When Cd0.84Ce0.13Cr2Se4 (cubic) is measured, the unit cell is a = 10.747 Å.
When TbB4 (tetragonal) is measured, the unit cell is a = 7.13 Å.
Researchers measured Co2MnGe (Fm-3m, L2_1) and found that its unit cell is a = 5.749 Å.
Researchers measured CO (hexagonal) and found that its unit cell is a = 4.11 Å, c = 6.79 Å.
Researchers measured ZrSe2 (P-3m1, CdI2 type) and found that its unit cell is a = 3.79 Å, c = 6.18 Å.
Researchers measured Al2O3 (corundum) and found that its unit cell is c = 12.991 Å.
Researchers measured NaAlSi3O8 (high albite, triclinic) and found that its unit cell is a = 8.16 Å, b = 12.87 Å, c = 7.106 Å.
When CsH (fcc) is measured, the unit cell is a = 6.376 Å.
Researchers measured La0.8Tb0.2NbO4 (powder, monoclinic) and found that its unit cell is a = 5.537 Å, b = 11.465 Å, c = 5.191 Å.
When CaTiO3 (Pm-3m, cubic perovskite) is measured, the unit cell is a = 3.897 Å.
When U3Si5 (P6/mmm, AlB2 type) is measured, the unit cell is a = 3.83 Å, c = 4.07 Å.
Researchers measured FeAl2O4 (Fd-3m, spinel) and found that its unit cell is a = 8.119 Å.